compound & method & reflectance [%] \\
\hline
NiSb2 (Pnnm, at 546 nm, nisbite, marcasite type) & experiment & 59.4 \\
MoS2 (at 420 nm, molybdenite, minimum) & experiment & 22 \\
Al (film, at 600 nm, normal incidence, mirror coating) & experiment & 91.1 \\
FeS (at 650 nm, mackinawite, maximum of bireflectance, natural mineral) & experiment & 47.5 \\
Pb9Sb22S42 (P63, at 580 nm, zinkenite, R1, lower of anisotropic pair) & experiment & 36.7 \\
Al (film, at 10000 nm, fresh vacuum-deposited surface) & experiment & 98 \\
Pd3HgTe3 (at 546 nm, temagamite, R1) & experiment & 52.9 \\
Al (film, at 450 nm, evaporated on polished stainless steel, hemispherical illumination, near-normal viewing, 298 K) & experiment & 85 \\
Cu5As2 (at 640 nm, koutekite, R1 of anisotropic polished section) & experiment & 34.8 \\
Ag2S (P21/c, at 540 nm, acanthite) & experiment & 31.2 \\
Ti (at 10000 nm, polished surface) & experiment & 89 \\
Ag3CuS2 (I41/amd, at 640 nm, jalpaite, R1, lower of two polarised values) & experiment & 29 \\
CuSe (P63/mmc, at 640 nm, klockmannite, R2, higher of the anisotropic pair) & experiment & 33.2 \\
Ni3Bi2S2 (at 546 nm, parkerite, in air, polished section, maximum (Rg) vibration direction) & experiment & 47.1 \\
ZrSiO4 (at 22000 nm, zircon, natural crystal, in the basal plane) & experiment & 25.2 \\
Fe (at 600 nm, polished surface, 293 K) & experiment & 59.4 \\
Cu3AsS4 (at 1000 nm, enargite, unpolarised, mean over many grains, natural mineral) & experiment & 25.4 \\
FeTiO3 (R-3, at 700 nm, ilmenite, minimum) & experiment & 19 \\
FeAsS (at 700 nm, arsenopyrite, minimum) & experiment & 50 \\
Co (at 5000 nm) & experiment & 92.9 \\
CuFeS2 (I-42d, at 546 nm, chalcopyrite, in air, in the basal plane) & experiment & 44.6 \\
Ag (at 700 nm, polished, near-normal incidence) & experiment & 96.1 \\
MoO2 (film, at 2700 nm, CVD from dioxydichloride) & experiment & 44 \\
Mg (at 650 nm, polished surface, 293 K) & experiment & 90 \\